Measured properties

Researchers measured MoB (tetragonal) and found that its density is 8.8 g/cm³.
Researchers measured NbCl4 (monoclinic, 298 K) and found that its density is 3.2 g/cm³.
Researchers measured BiI3 (290.65 K) and found that its density is 5.9 g/cm³.
Researchers measured Ca5Si6O16(OH)2 (C2/c, clinotobermorite 9 Å, MDO1, monoclinic) and found that its density is 2.9 g/cm³.
Researchers measured Sn (gray, 300 K) and found that its density is 5.8 g/cm³.
Researchers measured Gd4S3(Si2O7) (calculated from X-ray cell) and found that its density is 6.2 g/cm³.
When UO2.262 is measured, the density is 11 g/cm³.
Researchers measured Ba2P2O7 (orthorhombic, 293 K) and found that its density is 3.9 g/cm³.
When Sb2S3 (Pnma, stibnite, printed as specific gravity) is measured, the density is 4.6 g/cm³.
When NaMnPO4 (Pnma, natrophilite, olivine type, measured specific gravity, natural mineral) is measured, the density is 3.4 g/cm³.
Researchers measured Se (amorphous, amorphous red) and found that its density is 4.3 g/cm³.
Researchers measured K4P2O7 and found that its density is 2.3 g/cm³.